Measured properties

As measured, Bi2Te3 is found to have a Young's modulus of 32 GPa.

Ni (polycrystal, polycrystalline average) was studied experimentally, and its Young's modulus equals 210 GPa.

SiC (ceramic, β, boron-doped sintered, secant modulus, not corrected for porosity, 1523 K) was studied experimentally, and its Young's modulus equals 394 GPa.

As measured, Fe (Im-3m, bcc) is found to have a Young's modulus of 213 GPa.

CsBr (polycrystal, Hill average computed from single-crystal elastic constants, 300 K) was studied experimentally, and its Young's modulus equals 22.2 GPa.

SiC (ceramic, alpha, sintered) was studied experimentally, and its Young's modulus equals 410 GPa.

W (wire) was studied experimentally, and its Young's modulus equals 420 GPa.

As measured, BN (cubic, 298 K) is found to have a Young's modulus of 846 GPa.

As measured, TiB2 (ceramic, commercial armour grade (Cercom)) is found to have a Young's modulus of 538 GPa.

As measured, B4C (rhombohedral, 293 K) is found to have a Young's modulus of 441 GPa.

As measured, Pt0.664Rh0.239Ru0.097 (298 K) is found to have a Young's modulus of 205 GPa.

NaCl (polycrystal, random orientation) was studied experimentally, and its Young's modulus equals 37 GPa.